Experimental results

Ba2NaNb5O15 (at 633 nm, orthorhombic mm2, r23, clamped (high frequency)) | experimental | Pockels coefficient 8 pm/V